Values from experiment

Researchers measured Ag8SiS6 (P4232, γ, 523 K) and found that its unit cell is a = 10.63 Å.
Researchers measured NH4H2PO4 (tetragonal, point group -42m) and found that its unit cell is c = 7.564 Å.
Researchers measured K2Mn3(AsO4)3 and found that its unit cell is a = 12.49 Å, b = 13.013 Å, c = 6.888 Å.
Researchers measured TiO2 (I41/amd, anatase) and found that its unit cell is c = 9.53 Å.